By experiment, one obtains for MgFe2O4 (spinel, 300 K) a saturation magnetisation of 0.15 T.

Measurements on Ni0.488Fe0.512 (50 wt% Ni permalloy, textured, 298 K) yield a saturation magnetisation of 1.55 T.

By experiment, one obtains for MnFe2O4 (298 K) a saturation magnetisation of 0.52 T.

By experiment, one obtains for Co (298 K) a saturation magnetisation of 1.8 T.

Measurements on Fe0.737Si0.164Al0.099 (9.5 wt% Si, 5.5 wt% Al, saturation induction) yield a saturation magnetisation of 1 T.

By experiment, one obtains for LiFe5O8 (spinel) a saturation magnetisation of 0.375 T.

By experiment, one obtains for Eu2Er1Ga0.7Fe4.3O12 (Ia-3d, garnet, platelet from {110} facet sector) a saturation magnetisation of 0.0196 T.

By experiment, one obtains for Ni0.6Mg0.4Fe2O4 (Fd-3m, ceramic, spinel, quenched from 1570 K, extrapolated to 0 K, 0 K) a saturation magnetisation of 0.3116 T.

Measurements on SrFe12O19 (298 K) yield a saturation magnetisation of 0.46 T.

Measurements on Fe (Im-3m, bcc, 293 K) yield a saturation magnetisation of 2.16 T.

By experiment, one obtains for BaCo1.2Ti1.2Fe9.6O19 (ceramic, M-type hexaferrite, sintered with 3 wt% Bi2O3, 5.34% porosity) a saturation magnetisation of 0.29038 T.

By experiment, one obtains for Y3GaFe4O12 (garnet, 293 K) a saturation magnetisation of 0.03 T.

Measurements on MnFe2O4 (spinel, 0 K) yield a saturation magnetisation of 0.704 T.

By experiment, one obtains for Ni (fcc, 288 K) a saturation magnetisation of 0.6084 T.

By experiment, one obtains for Eu1.7Yb1.3Fe5O12 (Ia-3d, film, garnet, 298 K) a saturation magnetisation of 0.145 T.

By experiment, one obtains for CoFe2O4 (inverse spinel, 298 K) a saturation magnetisation of 0.5 T.

By experiment, one obtains for Fe59.75Pt39.5Nb0.75 (disordered fcc γ, as-quenched from solution treatment, before annealing) a saturation magnetisation of 1.54 T.

By experiment, one obtains for Co (extrapolated to 0 K, 0 K) a saturation magnetisation of 1.81 T.

Measurements on Y3Ga0.9In0.3Fe3.8O12 (garnet, 293 K) yield a saturation magnetisation of 0.05 T.

By experiment, one obtains for Li0.5Fe2.5O4 (spinel, 300 K) a saturation magnetisation of 0.358 T.

By experiment, one obtains for Mg0.3Mn0.4Ni0.3Fe2O4 (ceramic, saturation induction Bs of sintered toroid) a saturation magnetisation of 0.25 T.

By experiment, one obtains for Y3Fe5O12 (cubic, 298 K) a saturation magnetisation of 0.18 T.

Measurements on Pr2Fe14B (tetragonal, 300 K) yield a saturation magnetisation of 1.56 T.

Measurements on CrO2 (powder, approximate saturation induction, acicular recording particles) yield a saturation magnetisation of 0.6 T.